| composition | pressure derivative of the bulk modulus, lab-measured |
|---|---|
| (Mg0.85Fe0.11)2H0.16SiO4 (Fd-3m, ringwoodite (γ, spinel structure), isothermal, hydrous, third-order Birch-Murnaghan fit to 45 GPa) | 6.2 |
| CaWO4 | 5.7 |
| Fe (ε (hcp)) | 5.33 |
| BN (c-BN) | 3.85 |
| CuCl | 4.1 |
| CuI | 4 |
| Ti (isothermal) | 3.4 |
| LiF (Fm-3m, NaCl structure) | 5.3 |